Experimental results

Experiments find that Cr(NO3)3(H2O)9 (monoclinic) has a density of 1.8 g/cm³. Experiments find that S (rhombic, 291 K) has a density of 2.056 g/cm³. Experiment gives AgPbSbS3 (freieslebenite, monoclinic, calculated from X-ray cell) a density of 6.27 g/cm³. Experiments find that HBO2 (cubic) has a density of 2.487 g/cm³. Experiment gives U6Mn (body-centered tetragonal) a density of 17.8 g/cm³. Experiments find that NaBrO3 (290.7 K) has a density of 3.34 g/cm³. Experiments find that Er2S3 (monoclinic) has a density of 6.21 g/cm³. Experiment gives MgSO4(H2O)7 (epsomite, printed as specific gravity) a density of 1.7 g/cm³.